{"formula": "AuCl (approximate average, for Au, 4.2 K)", "source": "measured", "quadrupole splitting [mm/s]": 4.6}